Laboratory data

compound, source, activation energy of ionic conduction [eV]
Na2CoP2O7 (for Na), experimental, 0.63
SrCl2 (653 to 933 K), experimental, 1.2
"Ce0.91Ca0.09O1.91 (Fm-3m, ceramic, fluorite, for O)", experimental, 0.83
"CeO2 (Fm-3m, fluorite, extrinsic, lightly Y2O3-doped, bulk dc conductivity, for O)", experimental, 0.85
"LiHf2(PO4)3 (polycrystal, for Li, 358 to 503 K)", experimental, 0.39
"Zr0.80Ca0.20O1.80 (cubic fluorite, extrinsic, high-temperature range, for O, 1623 to 1923 K)", experimental, 0.63
"LiBr (intrinsic, 623 to 773 K)", experimental, 1.2
CaF2, experimental, 1.3